Measured properties

formula, source, refractive index
"Mg3(PO4)2 (P21/c, at 589 nm, farringtonite, natural mineral, middle principal value)", experimental, 1.544
"Na2SbF5 (at 589 nm, middle principal value)", experimental, 1.467
"SiO2 (amorphous, silica of opal microspheres)", experimental, 1.46
"BeAl2O4 (chrysoberyl, gemstone, birefringent)", experimental, 1.75
"K3Na(CrO4)2 (at 589 nm, hexagonal, in the basal plane)", experimental, 1.7278
"KMgCl3(H2O)6 (at 589 nm, carnallite, least principal value, 298 K)", experimental, 1.466
AlF3 (film), experimental, 1.39
"Ca2Si3O8(H2O)2 (at 589 nm, gyrolite, least principal value)", experimental, 1.536